Laboratory data

In the laboratory, PbS (treated as isotropic solid) shows a shear modulus of 34 GPa.

According to lab measurements, K (bcc) has a shear modulus of 1.3 GPa.

According to lab measurements, FeO (cubic, isotropic average, zero-pressure intercept of linear fit below 4.7 GPa) has a shear modulus of 47 GPa.

According to lab measurements, CdS has a shear modulus of 15 GPa.

According to lab measurements, TiB2 (ceramic) has a shear modulus of 237 GPa.

According to lab measurements, SiO2 (amorphous, drawn quartz fibres about 0.001 cm thick, 288 K) has a shear modulus of 30 GPa.

In the laboratory, Pr (α) shows a shear modulus of 14 GPa.

In the laboratory, Cu (fcc) shows a shear modulus of 48 GPa.

In the laboratory, TiO2 (P42/mnm, rutile, isotropic average) shows a shear modulus of 115 GPa.

According to lab measurements, Be (averaged experimental value referred to 0 K, 0 K) has a shear modulus of 157 GPa.

In the laboratory, (Mg0.91Fe0.081)2SiO4 (olivine, Hill average of single-crystal constants, 298 K) shows a shear modulus of 79 GPa.

According to lab measurements, ZrC (300 K) has a shear modulus of 178 GPa.